Reported measurements

| compound | Néel temperature [K], experimental |
|---|---|
| UNi2Al3 (weak magnetism) | 4.6 |
| CeCu2In (upper of two magnetic transitions) | 1.6 |